Experimental results

As measured, PH4I (P4/nmm, PH4I type (B10)) is found to have a unit cell of a = 6.34 Å, c = 4.62 Å.
NaNO3 (R-3c, calcite type (NaNO3 structure), hexagonal cell, 296 K) was studied experimentally, and its unit cell equals a = 5.071 Å, c = 16.818 Å.
FeSe2 (oP6) was studied experimentally, and its unit cell equals a = 4.8 Å.
Rb2MnF4 (I4/mmm, K2NiF4 type, 300 K) was studied experimentally, and its unit cell equals c = 13.888 Å.